Laboratory data

Cu2O (oxygen pressure 5e-4 atm, for O, 1316 K) by measurement -> diffusion coefficient 1.7e-10 cm²/s
La0.80Sr0.20MnO3 (oxygen tracer diffusion, for O, 1273 K) by measurement -> diffusion coefficient 1.33e-11 cm²/s